Bi2Sr2CuO6 (Bi-2201) by measurement -> superconducting temperature 10 K